Reported measurements

When AlN (from diffusivity, least squares fit, repeat measurement) is measured, the thermal conductivity is 209 W/(m K).
When AlN (ceramic, Ce3+-doped phosphor ceramic) is measured, the thermal conductivity is 90 W/(m K).
When Cu0.805Zn0.195 (α (fcc), 80-20 brass by weight, 293 K) is measured, the thermal conductivity is 140 W/(m K).
Researchers measured W (573 K) and found that its thermal conductivity is 130 W/(m K).
Researchers measured Na (polycrystal, 100 K) and found that its thermal conductivity is 147 W/(m K).
Researchers measured Cu (fcc, 293 K) and found that its thermal conductivity is 395 W/(m K).
When Mo (smoothed by polynomial fit, 2000 K) is measured, the thermal conductivity is 90 W/(m K).
When Al2O3 (sapphire) is measured, the thermal conductivity is 33 W/(m K).
Researchers measured Sn (pure, 373 K) and found that its thermal conductivity is 59 W/(m K).
When Si3N4 (ceramic, hot-pressed, 773 K) is measured, the thermal conductivity is 17 W/(m K).
Researchers measured Cd (291 K) and found that its thermal conductivity is 94 W/(m K).
When Yb (273 K) is measured, the thermal conductivity is 35 W/(m K).
Researchers measured AlN (ceramic, sintered with CaO addition, typical value) and found that its thermal conductivity is 150 W/(m K).
When Sn (white tin, 298 K) is measured, the thermal conductivity is 67 W/(m K).
Researchers measured KAl2(Si3Al)O10(OH)2 (muscovite, perpendicular to cleavage plane, along c) and found that its thermal conductivity is 0.67 W/(m K).
Researchers measured Al6Si2O13 (ceramic, mullite, 1473 K) and found that its thermal conductivity is 4 W/(m K).
Researchers measured Pt0.899Ir0.101 (273 K) and found that its thermal conductivity is 31 W/(m K).
When ThB4 (approximate, 1003 K) is measured, the thermal conductivity is 28 W/(m K).
When W is measured, the thermal conductivity is 159 W/(m K).
When Cu0.169Ni0.831 (composition converted from wt%, 373 K) is measured, the thermal conductivity is 26 W/(m K).
Researchers measured Fe (δ, solid at melting point, 1811 K) and found that its thermal conductivity is 33 W/(m K).
When Mg (99.8% Mg, 298 K) is measured, the thermal conductivity is 154 W/(m K).
When SiC (CVD material, 298 K) is measured, the thermal conductivity is 198 W/(m K).
Researchers measured CaCO3 (in the basal plane, 273 K) and found that its thermal conductivity is 4.6 W/(m K).
Researchers measured Cr7C3 (CVD coating material) and found that its thermal conductivity is 11 W/(m K).
Researchers measured BN (ceramic, parallel to hot-pressing direction, 973 K) and found that its thermal conductivity is 13 W/(m K).
Researchers measured Mg2SiO4 (ceramic, forsterite, substrate ceramic, 298 K) and found that its thermal conductivity is 3.4 W/(m K).
Researchers measured LaS (73 K) and found that its thermal conductivity is 21 W/(m K).
Researchers measured SnS (total, undoped, in-plane axis, along b, 873 K) and found that its thermal conductivity is 0.67 W/(m K).
Researchers measured MgAl2O4 (ceramic, 99.8% pure, 973 K) and found that its thermal conductivity is 5 W/(m K).
Researchers measured Cu0.7Zn0.3 (solid solution, 70:30 nominal, 300 K) and found that its thermal conductivity is 100 W/(m K).
Researchers measured Na (approximate, 298 K) and found that its thermal conductivity is 135 W/(m K).